- Mg (polycrystal, 923 K): resistivity (lab-measured) 15.35 μΩ cm